Experimental results

formula	linear thermal expansion coefficient (experimental) [10⁻⁶/K]
Y3Al5O12 (310 K)	6.9